Values from experiment

By experiment, one obtains for La (Fm-3m, ccp) a unit cell of a = 5.31 Å. By experiment, one obtains for LaC2 (I4/mmm, C11, CaC2 type) a unit cell of a = 3.92 Å, c = 6.55 Å. By experiment, one obtains for BaCuSi4O10 (P4/ncc, effenbergerite) a unit cell of c = 16.133 Å. Measurements on LiInS2 (annealed, rose-coloured) yield a unit cell of b = 8.058 Å. By experiment, one obtains for Rb3In(PO4)2 a unit cell of a = 9.965 Å, b = 11.612 Å, c = 15.902 Å. By experiment, one obtains for NH4SbF6 (TlSbF6 type) a unit cell of a = 7.65 Å, c = 7.73 Å. By experiment, one obtains for Fe2O3 (R-3c, powder, α (hematite)) a unit cell of a = 5.038 Å, c = 13.78 Å. Measurements on Dy3Ba5Cu8O18 yield a unit cell of a = 3.833 Å, b = 3.867 Å, c = 31.025 Å. Measurements on Li3Bi (Fm-3m, Fe3Si type) yield a unit cell of a = 6.722 Å. By experiment, one obtains for Ba0.835Mg0.67Al10.33O17 (β''-Al2O3) a unit cell of a = 5.619 Å, c = 34.084 Å. By experiment, one obtains for Ba8Al16Si30 (Pm-3n, type I clathrate) a unit cell of a = 10.629 Å. Measurements on Fe0.875S (pyrrhotite 4C, trigonal, recovered after 8 or 30 GPa shock) yield a unit cell of a = 6.867 Å. By experiment, one obtains for W2Ga5 (Hg5Mn2 type, tetragonal, synthesised at 77 kbar) a unit cell of a = 8.948 Å, c = 2.674 Å. By experiment, one obtains for Ca3Al2(SiO4)3 (Ia-3d, grossular (garnet)) a unit cell of a = 11.867 Å. Measurements on ZnS (300 K) yield a unit cell of a = 5.42 Å. By experiment, one obtains for Mn2Sn (NiAs type) a unit cell of a = 4.4 Å. By experiment, one obtains for TlMnF4 a unit cell of a = 5.445 Å, b = 5.401 Å, c = 12.491 Å. Measurements on Gd1.2Mo6Se8 (R-3, powder, Chevrel, hexagonal cell, 300 K) yield a unit cell of c = 11.86 Å. By experiment, one obtains for LuPO4 (I41/amd, powder, zircon, 298 K) a unit cell of a = 6.79 Å, c = 5.956 Å. Measurements on Mg0.42Cd0.58 (P63/mmc, hcp (A3)) yield a unit cell of a = 3.1 Å, c = 5.04 Å. Measurements on Ba4Sm6(SiO4)6(OH)2 (P63/m, apatite) yield a unit cell of a = 9.73 Å, c = 7.1 Å. By experiment, one obtains for NaBeAs (P63/mmc, Ni2In type) a unit cell of a = 3.82 Å, c = 8.948 Å. By experiment, one obtains for FeAl2(PO4)2(OH)3(H2O)5 (ferrivauxite) a unit cell of a = 9.198 Å, b = 11.607 Å, c = 6.112 Å. Measurements on CaMg(SiO3)2 (diopside) yield a unit cell of a = 9.71 Å, b = 8.89 Å, c = 5.24 Å.